Reported measurements

According to lab measurements, Tl2SnTe5 (I4/mcm, tetragonal, Tl(2) site, 8 neighbours, for Tl-Te) has a bond length of 3.66 Å.
According to lab measurements, Y2O3 (mean metal-oxygen distance in coordination shell, for Y-O) has a bond length of 2.28 Å.
In the laboratory, (NH4)2Pt(CN)4(H2O)2 (intra-chain Pt-Pt stacking distance, for Pt-Pt) shows a bond length of 3.26 Å.
In the laboratory, Nb3SI7 (Pnma, within Nb3 cluster, two shorter edges, for Nb-Nb) shows a bond length of 2.96 Å.